Experimental results

formula & method & melting point [°C] \\
\hline
HNO3 (solid) & experiment & -42 \\
TlNO3 & experiment & 208 \\
Hg4GeS6 (incongruent) & experiment & 723 \\
PoCl4 (approximate) & experiment & 300 \\
Nb3Ge (Pm-3n, A15 (Cr3Si type), incongruent, peritectic) & experiment & 1900 \\
Be (approximate) & experiment & 1290 \\
Rh & experiment & 1969 \\
Sc2O3 & experiment & 2400 \\
KV3O8 (incongruent) & experiment & 486 \\
Pu4O7 & experiment & 2340 \\
P4O10 (orthorhombic, form of density 3.05 g/cm3) & experiment & 580 \\
NbCl5 & experiment & 209.5 \\
Ca2SiO4 (approximate) & experiment & 2130 \\
PbBr2 (lead chloride type) & experiment & 373 \\
SiO2 (β-quartz, metastable, on rapid heating) & experiment & 1550 \\
LiI(H2O)3 & experiment & 75.5 \\
LiSr7 & experiment & 583 \\
EuCl2 (melts with decomposition) & experiment & 854 \\
Ba9Al2F24 & experiment & 900 \\
Pt & experiment & 1780 \\
TiSi2 & experiment & 1500 \\
Cu3P (P-3c1) & experiment & 1030 \\
CaGa2 (congruent) & experiment & 990 \\
CrSi2 & experiment & 1500 \\
LaIn3 (congruent) & experiment & 1140 \\
Ga3Ho (incongruent) & experiment & 870 \\
SO2 & experiment & -73.2 \\
PbF2 & experiment & 822 \\
As2S3 (P21/c, orpiment) & experiment & 310 \\
Cd4Sb3 & experiment & 460 \\
As4S4 (monoclinic) & experiment & 307 \\
Os2Si3 (congruent) & experiment & 1840 \\